Values from experiment

By experiment, one obtains for C (C60 fullerite, fcc) a band gap of 1.9 eV.
By experiment, one obtains for Sb2Se3 (approximate value) a band gap of 1.2 eV.
By experiment, one obtains for Bi2LaNbO7 a band gap of 2.38 eV.
Measurements on CsHgGdSe3 ((001) face, orthorhombic) yield a band gap of 2.53 eV.
By experiment, one obtains for ZnS (P63mc, wurtzite, 2 K) a band gap of 3.91 eV.
Measurements on KInSi1.32Sn0.68Se6 yield a band gap of 1.85 eV.
By experiment, one obtains for Sr2Nb2O7 a band gap of 3.9 eV.
Measurements on AgAlSe2 (chalcopyrite) yield a band gap of 2.55 eV.